Experimental results

- HgTe: spin-orbit splitting of the valence band (measured) 1.1 eV
- CuGaSe2 (derived from A, B, C exciton energies): spin-orbit splitting of the valence band (measured) 0.23 eV